Experimental results

In the laboratory, Dy2Fe17N2.8 (P63/mmc, Th2Ni17 type, 4.2 K) shows a saturation moment per atom of 1.15 μB.
According to lab measurements, Au4Mn has a saturation moment per atom of 0.83 μB.
In the laboratory, GdCl3 shows a saturation moment per atom of 1.75 μB.
According to lab measurements, BaFe12O19 (P63/mmc, M-type, magnetoplumbite) has a saturation moment per atom of 0.616 μB.
According to lab measurements, MnCr1.2Al0.8O4 (Fd-3m, spinel, 0 K) has a saturation moment per atom of 0.196 μB.
According to lab measurements, Dy0.2Ho0.8Al2 (4.2 K) has a saturation moment per atom of 3.07 μB.
According to lab measurements, TiBe1.6Cu0.4 (from spontaneous magnetization) has a saturation moment per atom of 0.0767 μB.
In the laboratory, FeV2O4 (spinel, 4 K) shows a saturation moment per atom of 0.151 μB.